Experimental results

formula & method & refractive index \\
\hline
RbSi2AlO6(H2O) (at 589 nm, in the basal plane) & experiment & 1.481 \\
KCl (Fm-3m, at 190 nm, sylvite, relative to air, 293 K) & experiment & 1.7837 \\
KMgCl3(H2O)6 (Pnna, at 589 nm, carnallite, middle principal value) & experiment & 1.474 \\
NaCl (at 656 nm, 293 K) & experiment & 1.5405 \\